Cs2Mo6S6 (P63/m, Tl2Mo6Se6 type, shortest of the cation-chalcogen distances, for Cs-S) was studied experimentally, and its bond length equals 3.537 Å.
As measured, Cs (for Cs-Cs) is found to have a bond length of 5.265 Å.
As measured, Mg2Pb (antifluorite, for Mg-Pb) is found to have a bond length of 2.95 Å.
As measured, SiP2O7 (A(I), mean, octahedral Si, for Si-O) is found to have a bond length of 1.75 Å.
As measured, Ca2VO4Cl (Pbcm, spodiosite, shortest, Ca(1)-O(2), for Ca-O) is found to have a bond length of 2.34 Å.
MgCO3 (approximate value, for Mg-O) was studied experimentally, and its bond length equals 2.1 Å.
As measured, NaAlSi3O8 (high-albite, mean over 8 oxygen neighbours, for Na-O, 298 K) is found to have a bond length of 2.74 Å.
PbO2 (rutile type, four of the six M-X bonds, for Pb-O) was studied experimentally, and its bond length equals 2.167 Å.
As measured, MgSO4(H2O)7 (shortest metal-oxygen distance in octahedron, for Mg-O) is found to have a bond length of 2.05 Å.
FeSi2 (Cmce, β, orthorhombic, shortest, from crystal structure data, for Fe-Si) was studied experimentally, and its bond length equals 2.333 Å.
Mn11Si19 (P-4n2, for Mn-Mn) was studied experimentally, and its bond length equals 2.97 Å.
K4Nb6Cl18 (C2/m, within Nb6 cluster, for Nb-Nb) was studied experimentally, and its bond length equals 2.91 Å.
CuAlO2 (R-3m, delafossite, for Cu-O) was studied experimentally, and its bond length equals 1.8617 Å.
As measured, La0.7Pb0.3Fe0.5Ti0.5O3 (powder, orthorhombic perovskite, mean over mixed Fe/Ti site, for Fe-O) is found to have a bond length of 2.011 Å.
Tl4PbTe3 (tetragonal, apical, octahedral Pb site, for Pb-Te) was studied experimentally, and its bond length equals 3.26 Å.
As measured, SiC (R3m, carborundum I (B7 type), for Si-C) is found to have a bond length of 1.9 Å.
Cd2Mn3O8 (Mn5O8 type, average Cd-O distance, for Cd-O) was studied experimentally, and its bond length equals 2.35 Å.
As measured, Y2O3 (Tl2O3 type, for Y-O) is found to have a bond length of 2.25 Å.
As measured, Bi2Ga4O9 (Pbam, shortest Ga-O, to bridging O in Ga2O7 unit, for Ga-O) is found to have a bond length of 1.789 Å.
NH4HF2 (solid, N to F distance across N-H...F hydrogen bond, for N-F) was studied experimentally, and its bond length equals 2.82 Å.
As measured, NbSe3 (chain III, strong Se-Se pairing, for Se-Se) is found to have a bond length of 2.37 Å.
As measured, ErCo2Si2 (I4/mmm, ThCr2Si2 type, for Co-Si) is found to have a bond length of 2.265 Å.
As measured, Bi3Ni (for Ni-Ni) is found to have a bond length of 2.53 Å.
Tl2Ba2CaCu2O8 (2212, to O2 site; Tl displaced, partly Cu-substituted, for Tl-O, 160 K) was studied experimentally, and its bond length equals 1.997 Å.
Gd4Cl3I3C2 (C2 units assigned as ethenide (C2 4-), for C-C) was studied experimentally, and its bond length equals 1.34 Å.
FeI2 (CdX2 type (layered), for Fe-I) was studied experimentally, and its bond length equals 2.88 Å.
K2Si4O9 (wadeite-type, tetrahedral Si(1)-O(2), for Si-O) was studied experimentally, and its bond length equals 1.62 Å.
As measured, BaNbO(IO3)5 (shortest bond of distorted NbO6 octahedron, for Nb-O) is found to have a bond length of 1.733 Å.
Ca2SiO4 (β, mean of distances under 3 A, for Si-O) was studied experimentally, and its bond length equals 1.63 Å.
PuCo2 (Fd-3m, Cu2Mg type, for Pu-Co) was studied experimentally, and its bond length equals 2.936 Å.
As measured, K2MnF5(H2O) (equatorial, for Mn-F) is found to have a bond length of 1.83 Å.
As measured, GdFeO3 (Pnma, shortest of three Fe-O distances, for Fe-O) is found to have a bond length of 2 Å.